Measured properties

As measured, InP (p-type) is found to have a band gap of 1.3 eV.
As measured, CsGaGeS4 (orthorhombic) is found to have a band gap of 3.01 eV.
As measured, Cs3Sb (p-type photocathode) is found to have a band gap of 1.6 eV.
As measured, C (Fd-3m, diamond, approximate) is found to have a band gap of 5.5 eV.
GaN (film, two-dimensional, 1.3 nm thick) was studied experimentally, and its band gap equals 3.3 eV.
As measured, RbF (film, absorption shoulder assigned to onset of band-to-band transitions, optical absorption) is found to have a band gap of 10.4 eV.
GaP (F-43m, zincblende, indirect, extrapolated to 0 K, 0 K) was studied experimentally, and its band gap equals 2.35 eV.
Si (amorphous, film, a-Si:H, mobility gap of hydrogenated amorphous silicon, sum of electron and hole barriers, internal photoemission) was studied experimentally, and its band gap equals 1.9 eV.